Values from experiment

formula & method & band gap [eV] \\
\hline
Si & experiment & 1.21 \\
OsSi (P213, cubic FeSi type, 300 K) & experiment & 0.34 \\
SiC (F-43m, cubic (β), indirect, approximate, optical absorption edge) & experiment & 2.2 \\
SiC (cubic, 300 K) & experiment & 2.39 \\
Cu2O (direct, approximate) & experiment & 2.0 \\
GaAs0.55P0.45 (direct, at direct-indirect crossover composition) & experiment & 1.99 \\
CdS & experiment & 2.39 \\
SiC (hexagonal polytype, listed as wurtzite, indirect, 300 K) & experiment & 3.0 \\
Bi0.88Sb0.12 (approximate value) & experiment & 0.01 \\
CdI2 & experiment & 3.48 \\
S (300 K) & experiment & 2.6 \\
CaS & experiment & 4.4 \\